PbGa2GeS6
Band-gap energy: 2.37 eV

YbCuGe
Band-gap energy: 0 eV

BaGe2
Band-gap energy: 1.0 eV

Cu2BaGeS4
Band-gap energy: 2.49 eV

Sr2GeGa2S6O
Band-gap energy: 3.15 eV

Ti3GeC2
Band-gap energy: 0 eV